- Au (at 600 nm): refractive index (lab-measured) 0.2
- Li(N2H5)BeF4 (at 1064 nm, least principal value): refractive index (lab-measured) 1.3962
- HfO2 (film, at 1245.3 nm): refractive index (lab-measured) 1.909
- Pb0.93La0.07(Zr0.65Ti0.35)0.9825O3 (film, at 632.8 nm, polycrystalline, RF sputtered, target composition): refractive index (lab-measured) 2.49
- KNO3 (at 589 nm, orthorhombic, least principal value): refractive index (lab-measured) 1.3327
- CaAl2Si2O8 (at 589 nm, high-temperature plagioclase, natural high-temperature form, least principal value): refractive index (lab-measured) 1.575
- Cu (film, at 582 nm): refractive index (lab-measured) 0.7
- CuSeO4(H2O)5 (at 589 nm, triclinic): refractive index (lab-measured) 1.56
- PbO (at 589 nm, orthorhombic, middle principal value): refractive index (lab-measured) 2.61
- BaTiO3 (typical value): refractive index (lab-measured) 2.4
- CaAl2Si7O18(H2O)6 (at 589 nm, heulandite, single value): refractive index (lab-measured) 1.48
- ZnTe: refractive index (lab-measured) 2.99
- NaUF4 (middle principal value): refractive index (lab-measured) 1.564
- CaCO3 (at 589 nm, calcite, mean over polarisations): refractive index (lab-measured) 1.57
- ZnS (F-43m, at 365 nm, sphalerite): refractive index (lab-measured) 2.679
- KH2PO4 (green light, in the basal plane): refractive index (lab-measured) 1.51
- Nd2O3 (P-3m1, at 589.3 nm, A, along c): refractive index (lab-measured) 2.1
- AgCl (at 1500 nm, 297.05 K): refractive index (lab-measured) 2.0105
- GaAs (near laser diode emission): refractive index (lab-measured) 3.5
- SiO2 (quartz (rock crystal), least principal value): refractive index (lab-measured) 1.544
- KH2PO4 (at 550 nm, wavelength approximate, along c): refractive index (lab-measured) 1.47
- Se (trigonal, from 9 to 23 um, in the basal plane, 300 K): refractive index (lab-measured) 2.78
- BaF2 (at 656.2 nm, 288 K): refractive index (lab-measured) 1.4724
- SiC (at 589 nm, α, in the basal plane): refractive index (lab-measured) 2.655
- PbMn3Al4(CO3)4(SO4)O5(H2O)5 (at 589 nm, nasledovite, average index): refractive index (lab-measured) 1.591
- MgAl2O4 (Fd-3m, ceramic, at 2000 nm, spinel): refractive index (lab-measured) 1.702
- Pb2Al4(CO3)4(OH)8(H2O)3 (at 589 nm, dundasite, approximate value, least principal value): refractive index (lab-measured) 1.6
- CaTiO3 (at 589 nm, perovskite, orthorhombic, anisotropic crystal): refractive index (lab-measured) 2.38
- MgSO4(H2O)7 (P212121, at 687 nm, epsomite, greatest principal value): refractive index (lab-measured) 1.4572
- HgCl2 (Pnma, at 589 nm, greatest principal value): refractive index (lab-measured) 1.965
- Na64Al64Si128O384(H2O)256 (Fd-3m, at 589 nm, faujasite): refractive index (lab-measured) 1.48
- CaSiO3 (P21/c, at 589 nm, α, monoclinic S3_3 type, least principal value): refractive index (lab-measured) 1.6177